Experimental results

compound, source, activation energy of diffusion [eV]
"GaAs (furnace anneal, Fe nitrate film source, for Fe, 973 to 1173 K)", experimental, 2.7
Pb0.88In0.12 (for Ag), experimental, 0.54
"CeIn3 (Pm-3m, Cu3Au type, jump-frequency activation enthalpy, Cd tracer on In sublattice, In-poor phase boundary, for Cd)", experimental, 1.3
"TaH0.15 (α, for H)", experimental, 0.14
"Si (amorphous, film, glow-discharge hydrogenated a-Si:H, effusion type experiments, for H)", experimental, 1.4
"Ti (α, for H)", experimental, 0.537
"LiGa (nearly stoichiometric, for Li)", experimental, 0.15
"Si (interstitial contribution to self-diffusion (D_I C_I* product), for Si)", experimental, 4.84
"Si (neutral-defect contribution to intrinsic diffusivity, for B)", experimental, 3.46
"Si (for N, 1073 to 1473 K)", experimental, 2.8
"SiO2 (amorphous, for Na, 523 to 846 K)", experimental, 1.12
"Si (interstitial solute, for Au)", experimental, 0.39
"Ti66.4Al33.6 (P63/mmc, DO19, for Ti)", experimental, 3.1
"Mg2SiO4 (olivine, for Ca, 1473 to 1673 K)", experimental, 4.31
"Zr2PdH3.2 (LT, orthorhombic, high-temperature limit, non-Arrhenius below, for H, 470 to 544 K)", experimental, 0.63
"ZrO2 (P21/c, monoclinic, for O)", experimental, 2.3